Experimental results

compound & method & static permittivity \\
\hline
PbCd0.25Mn0.25W0.5O3 (ceramic, monoclinic perovskite, 293 K) & experiment & 450 \\